Values from experiment

CrF2 (monoclinic distorted rutile, longest of three pairs of bonds, for Cr-F) | lab-measured | bond length 2.43 Å
Ce (Fm-3m, cubic closest packed (A1), for Ce-Ce) | lab-measured | bond length 3.637 Å